The band gap of TiCo is 0 eV, as it is metallic.

For Ti0.95Zr0.05O2, the band gap is 2.81 eV.

What is the band gap of Ti₅S? It has none, as it is a metal.

Ti₃Au is a metallic conductor, and has no band gap.

FeTi has no band gap: it is a metal.

What is the band gap of K0.5Bi0.5TiO3? It is around 3.01 eV.